Laboratory data

Ca (given as specific gravity, 293 K) by measurement -> density 1.54 g/cm³
Si3N4 (α, calculated from lattice constants) by measurement -> density 3.184 g/cm³